Values from experiment

| formula | core-level binding energy [eV], measured |
|---|---|
| La2O3 (La 3d5/2, for La) | 833.7 |
| SrO (powder, 1s, for O) | 528.6 |
| PtO (Pt 4f7/2, for Pt) | 73.4 |
| BN (1s, in tribological transfer film, for B) | 190.1 |
| SiO2 (amorphous, film, O 1s, as received, referenced to C 1s at 284.6 eV, for O) | 532.6 |
| Na2SnO3 (3d5/2, for Sn) | 487.2 |
| Y2O3 (1s, C 1s = 284.6 eV reference, for O) | 529.3 |
| Er (5p3/2, for Er) | 24.7 |